| Material | $E_g$ (eV) |
|---|---|
| B6Si | 0.5 |
| BP | 2.0 |
| InBO3 | 5.3 |
| LaPtBN | 0 |
| Mn3B4 | 0 |
| LaPt2B2C | 0 |
| SrB6 | 1.0 |
| MgAlB4 | 0 |
| TaB2 | 0 |
| HoB6 | 0 |